Reported measurements

composition	saturation moment per atom (measured) [μB]
FePt (P4/mmm, L1_0, approximate value)	1.7
Ba2Co2Fe28O46 (X-type hexaferrite)	0.59
Y6Fe23 (crystalline compound, 4.2 K)	1.27
La0.95Ba0.05MnO3 (spontaneous, extrapolated to zero field; not saturated at 30 kOe, 4.2 K)	0.12
EuO (approximate, close to this value)	3.5
CoCr2O4 (spinel)	0.0214
GdFe2 (Fd-3m, MgCu2 type)	1.13
Sc2FeRu2.04Ir2.96B2 (at 5 T, 4 K)	0.045
GdFeSi (P4/nmm, PbFCl type)	2.37
Gd3Fe5O12 (Ia-3d, garnet)	0.76
GdMn2 (Fd-3m, MgCu2 type (C15), 0 K)	0.95
Mn3.6Ga0.4N (Pm-3m, perovskite, 0 K)	0.057
Yb2Fe14B (at 9 T, 4.2 K)	1.35
Co2CrAl (Fm-3m, L2_1)	0.388
Co2CrAl (Fm-3m, conventional full-Heusler, Cu2MnAl type)	0.5
Gd (saturation moment of metal)	7.55